## ZrO2 (film, spray-pyrolysed sol-gel film)
Experimental results
static permittivity: 14

## MgTiO3 (ceramic, ilmenite, microwave frequency)
Experimental results
static permittivity: 17

## La2O3 (approximate value)
Experimental results
static permittivity: 27

## Sr4Ti3O10 (Ruddlesden-Popper, at microwave frequency)
Experimental results
static permittivity: 76.1

## BaTi2O5 (ceramic, at 1 MHz, 213 K)
Experimental results
static permittivity: 163

## ZnO (hexagonal, along c)
Experimental results
static permittivity: 9

## CeBa2ZrO5.5 (Fm-3m, at 1 MHz)
Experimental results
static permittivity: 25

## SiO2 (amorphous, film, oxide on p-Si)
Experimental results
static permittivity: 3.8

## BeO (ceramic, 99% BeO, at 300 MHz, 298 K)
Experimental results
static permittivity: 5.7

## LiTaO3 (approximate, along c, 298 K)
Experimental results
static permittivity: 40

## PbZr0.53Ti0.47O3 (film, constant strain, single-crystal film on MgO, along c)
Experimental results
static permittivity: 200

## CdS (hexagonal (6mm), along c)
Experimental results
static permittivity: 10.3

## RbHSO4 (eps33, at 100 kHz, 298 K)
Experimental results
static permittivity: 10

## ZnS (P63mc, wurtzite, unclamped, low frequency, in the basal plane)
Experimental results
static permittivity: 8.7

## Pb(Mg0.23Nb0.46Ti0.31)O3 (ceramic, doped with 2.5% Sm, eps33)
Experimental results
static permittivity: 10000

## CuSO4 (at 60 MHz, 298 K)
Experimental results
static permittivity: 10.3

## Bi2(Zn0.3333Nb0.6667)2O7 (ceramic, monoclinic pyrochlore, approximate value)
Experimental results
static permittivity: 80

## C (Fd-3m, diamond, zero-frequency)
Experimental results
static permittivity: 5.5

## K0.5Na0.5NbO3 (flux grown)
Experimental results
static permittivity: 412

## PbSe (Fm-3m, cubic)
Experimental results
static permittivity: 250

## Ba3.6Sr0.9Nd9Ti18O54 (ceramic, at microwave frequency)
Experimental results
static permittivity: 86.7

## NaNO2 (clamped, X2 polar axis, along X3)
Experimental results
static permittivity: 8

## BeO (ceramic, 298 K)
Experimental results
static permittivity: 6.4

## Al2O3 (R-3c, α)
Experimental results
static permittivity: 10.1

## KH2PO4 (ferroelectric phase, perpendicular to ferroelectric axis, in the basal plane, 100 K)
Experimental results
static permittivity: 12

## PbZr0.3Ti0.7O3 (film, thin film on Pt)
Experimental results
static permittivity: 340

## Ca0.9Pb0.1Ti0.9Fe0.05Nb0.05O3 (ceramic, microwave frequency)
Experimental results
static permittivity: 164

## NH4H2PO4 (along a)
Experimental results
static permittivity: 57.6

## Pb0.7Ca0.3TiO3 (film, perovskite, sputtered, along polarisation direction)
Experimental results
static permittivity: 270

## HfO2 (film, gate dielectric, approximate)
Experimental results
static permittivity: 20

## TiO2 (titania, at 1 MHz and 100 MHz)
Experimental results
static permittivity: 100

## Ba2Sr2Sm2Ti6Ta4O29 (ceramic, at microwave frequency)
Experimental results
static permittivity: 114